Measured properties

By experiment, one obtains for InAs (InAs Gamma minimum to AlSb Gamma minimum, with AlSb, AlSb's edge is higher) a size of the conduction band offset of 2 eV. Measurements on In0.53Ga0.47As (lattice-matched, with InP, InP's edge is higher) yield a size of the conduction band offset of 0.271 eV. Measurements on Si (thermally oxidised Si interface, with SiO2, SiO2's edge is higher, 298 K) yield a size of the conduction band offset of 3.25 eV. By experiment, one obtains for CdTe (amorphous Si on cleaved CdTe, with Si) a size of the conduction band offset of 0.42 eV.